Measurements on Fe6(OH)12CO3 (green rust GR1, Fe(II) doublet D1, for Fe, 78 K) yield a quadrupole splitting of 2.97 mm/s.

Measurements on FeSO4(H2O) (szomolnokite, mineral in coal, for Fe, 298 K) yield a quadrupole splitting of 2.71 mm/s.

Measurements on Fe3Zn10 (I-43m, gamma, site B, nominal composition, for Fe) yield a quadrupole splitting of 0.503 mm/s.

Measurements on Fe0.921C0.079 (martensite, Fe nearest neighbour to octahedral C, for Fe, 77 K) yield a quadrupole splitting of 0.1 mm/s.

By experiment, one obtains for FePO4 (α, Fe(III) site, for Fe, 4.2 K) a quadrupole splitting of 0.651 mm/s.

By experiment, one obtains for Fe2O3 (maghemite, magnetically split spectrum, for Fe, 298 K) a quadrupole splitting of 0.06 mm/s.

Measurements on (Mg0.93Fe0.07)3Si2O5(OH)4 (chrysotile, octahedral Fe2+, for Fe, 298 K) yield a quadrupole splitting of 2.74 mm/s.

Measurements on Fe3Al2Si3O12 (Ia-3d, almandine (garnet), Fe2+ at dodecahedral 24c site, approximate value, for Fe, 298 K) yield a quadrupole splitting of 3.5 mm/s.

Measurements on KMg3FeSi3O10(OH)2 (tetraferriphlogopite, Fe3+ at T site, for Fe, 298 K) yield a quadrupole splitting of 0.5 mm/s.

By experiment, one obtains for Li1.78FeS2 (iron site 1, 64% intensity, for Fe) a quadrupole splitting of 0.84 mm/s.

By experiment, one obtains for Mg0.676Fe0.521Al1.773Ti0.018O4 (Fd-3m, spinel, Fe3+, larger-area doublet, for Fe, 295 K) a quadrupole splitting of 0.89 mm/s.

By experiment, one obtains for SnO (tetragonal, for Sn) a quadrupole splitting of 1.48 mm/s.

Measurements on Ba2FeF6 (for Fe, 4.2 K) yield a quadrupole splitting of 2.43 mm/s.

Measurements on Fe2O3 (β, one of two Fe sites, lower isomer shift, for Fe, 295 K) yield a quadrupole splitting of 0.72 mm/s.

By experiment, one obtains for SrFe6Cr6O19 (2b site, paramagnetic, for Fe, 870 K) a quadrupole splitting of 2.08 mm/s.

By experiment, one obtains for MnFeF5(H2O)2 (Fe3+ site, for Fe, 295 K) a quadrupole splitting of 0.568 mm/s.

Measurements on Fe4N (film, γ', 21.5 T sextet, for Fe, 298 K) yield a quadrupole splitting of 0.19 mm/s.

Measurements on BiFeO3 (ceramic, rhombohedral, sextet 2, magnetically ordered, printed negative, for Fe, 298 K) yield a quadrupole splitting of 0.0964 mm/s.

By experiment, one obtains for Sr0.7Nd0.3Fe11.7Co0.3O19 (P63/mmc, powder, magnetoplumbite, 2b site, for Fe, 298 K) a quadrupole splitting of 2.21 mm/s.

By experiment, one obtains for FeSO4(H2O)7 (melanterite, mineral in coal, for Fe, 298 K) a quadrupole splitting of 3.18 mm/s.

Measurements on NH4SnF3 (for Sn) yield a quadrupole splitting of 1.88 mm/s.

By experiment, one obtains for Mg0.914Fe0.076Al1.999O4 (Fd-3m, spinel, Fe2+, larger-splitting doublet; quenched from 1000 C, for Fe, 295 K) a quadrupole splitting of 1.9 mm/s.

By experiment, one obtains for FeOOH (β, for Fe, 300 K) a quadrupole splitting of 0.62 mm/s.

Measurements on Fe3(P2O7)2 (powder, Fe2+ site, for Fe, 295 K) yield a quadrupole splitting of 2.7 mm/s.

Measurements on Mg0.676Fe0.521Al1.773Ti0.018O4 (Fd-3m, spinel, Fe2+, from a fitted continuous distribution of splittings, for Fe, 150 K) yield a quadrupole splitting of 2.43 mm/s.

By experiment, one obtains for Li0.5Mg0.15Cr1.25Fe1.15O4 (ceramic, spinel, octahedral B site, magnetic sextet, for Fe, 77 K) a quadrupole splitting of 0.04 mm/s.

By experiment, one obtains for YBa2Cu3O7 (dilute Fe dopant, site C (quasi-octahedral chain site), oxygen content 7-δ, for Fe) a quadrupole splitting of 1.14 mm/s.

By experiment, one obtains for Fe3Al4(PO4)4(OH)6(H2O)2 (gormanite, Fe2+, Fe site, 12% area, natural mineral, for Fe, 298 K) a quadrupole splitting of 2.54 mm/s.

By experiment, one obtains for YFe2 (amorphous, paramagnetic region, for Fe, 300 K) a quadrupole splitting of 0.423 mm/s.

Measurements on Fe2SiO4 (Pnma, fayalite (olivine), Fe2+ at M2 site; natural, 97 mol% fayalite, for Fe, 546 K) yield a quadrupole splitting of 2.08 mm/s.

Measurements on FeAl2O4 (for Fe, 77 K) yield a quadrupole splitting of 2.81 mm/s.

By experiment, one obtains for SnO2 (for Sn, 295 K) a quadrupole splitting of 0.56 mm/s.